Laboratory data

When GaN is measured, the refractive index is 2.33. Researchers measured Y2O3 (film, at 248 nm) and found that its refractive index is 2.1. When Na3.80K0.31Ca1.61Mg0.11Al7.60Fe0.17Si40.30O96(H2O)26.03 (Cmcm, at 589 nm, mordenite, natural hydrated mineral, composition from same locality, greatest principal value) is measured, the refractive index is 1.476. Researchers measured AlAs (F-43m, zincblende, at photon energy near the band gap, 300 K) and found that its refractive index is 3.178. When HfO2 (film, at 633 nm, ion-beam sputtered, substrate at 200 C, 650 V, 600 mA) is measured, the refractive index is 2.0514. Researchers measured Al2O3 (at 1000 nm, sapphire, along c) and found that its refractive index is 1.757. Researchers measured ZnS (at 589.3 nm, uniaxial (hexagonal) form, in the basal plane) and found that its refractive index is 2.356. When Si (infrared ATR material) is measured, the refractive index is 3.4. Researchers measured CaCl2(H2O)6 (at 589 nm, along c) and found that its refractive index is 1.4949. When MgSO4(H2O) (at 589 nm, kieserite, single listed value) is measured, the refractive index is 1.53. Researchers measured Ge (at 10270 nm, 275 K) and found that its refractive index is 3.9973. Researchers measured FeSi2 (at 1000 nm, approximate, 298 K) and found that its refractive index is 5.5. Researchers measured SrF2 (at 1064 nm) and found that its refractive index is 1.43. Researchers measured CoSO4(H2O)5 (at 589 nm, triclinic, greatest principal value) and found that its refractive index is 1.55. Researchers measured Ca2(CO3)F2 (Pbcn, at 589 nm, brenkite, greatest principal value) and found that its refractive index is 1.593. When AsS (at 589 nm, realgar, natural mineral, least principal value) is measured, the refractive index is 2.538.